{"formula": "Ga2O3 (film, MBE film on GaAs)", "source": "experimental", "band gap [eV]": 4.8}
{"formula": "TlBr", "source": "experimental", "band gap [eV]": 2.8}
{"formula": "Sm2O3", "source": "experimental", "band gap [eV]": 4.9}
{"formula": "Cu2FeSnS4", "source": "experimental", "band gap [eV]": 1.5}
{"formula": "SnWO4 (α, approximate)", "source": "experimental", "band gap [eV]": 1.7}
{"formula": "AlP (rounded value)", "source": "experimental", "band gap [eV]": 2.5}
{"formula": "Ag2O (cubic)", "source": "experimental", "band gap [eV]": 1.2}
{"formula": "VO2 (semiconducting low-temperature phase, luminescence)", "source": "experimental", "band gap [eV]": 0.5}
{"formula": "Li2O", "source": "experimental", "band gap [eV]": 8.0}
{"formula": "NiP2 (polycrystal, monoclinic, thermal gap extrapolated to 0 K, resistivity vs temperature)", "source": "experimental", "band gap [eV]": 0.5}
{"formula": "CdTe (77 K)", "source": "experimental", "band gap [eV]": 1.6}
{"formula": "K2La2Ti3O10 (powder)", "source": "experimental", "band gap [eV]": 3.58}
{"formula": "Cu2O (optical absorption, 77 K)", "source": "experimental", "band gap [eV]": 2.17}
{"formula": "LaTaON2 (distorted perovskite)", "source": "experimental", "band gap [eV]": 2.0}
{"formula": "SbSI (Pnma, paraelectric, indirect, light polarised perpendicular to c, indirect absorption edge analysis, in the basal plane, 297 K)", "source": "experimental", "band gap [eV]": 1.85}
{"formula": "CdSe (P63mc, wurtzite, direct, cryogenic temperature)", "source": "experimental", "band gap [eV]": 1.84}